Values from experiment

When ThAs2O7 (β, orthorhombic) is measured, the density is 5.6 g/cm³.

When Yb2O3 is measured, the density is 9.2 g/cm³.

When CuH (P63mc, wurtzite) is measured, the density is 6.4 g/cm³.

When Rb2Be2Si2O7 (Pnn2) is measured, the density is 3.2 g/cm³.

When AgFe2S3 (Pmmn, argentopyrite) is measured, the density is 4.2 g/cm³.

Researchers measured Sb2O3 (senarmontite, specific gravity of mineral) and found that its density is 5.5 g/cm³.

When ZrO2 (P42/nmc, tetragonal) is measured, the density is 6.1 g/cm³.

Researchers measured K2S3 and found that its density is 2.1 g/cm³.

Researchers measured CaCO3 (R-3c, calcite) and found that its density is 2.7 g/cm³.

When Ni (99.8% Ni wire, 293 K) is measured, the density is 8.9 g/cm³.

When Th3Si2 is measured, the density is 9.8 g/cm³.

When V3B2 is measured, the density is 5.8 g/cm³.

When Li4Sn2Se6(H2O)14 (triclinic, calculated from X-ray cell) is measured, the density is 2.5 g/cm³.

Researchers measured TaC0.50 (β (hexagonal Ta2C)) and found that its density is 15 g/cm³.

When Pu (P21/m, α, monoclinic, 294 K) is measured, the density is 20 g/cm³.

When SrLaGaO4 (I4/mmm, K2NiF4 type) is measured, the density is 6.4 g/cm³.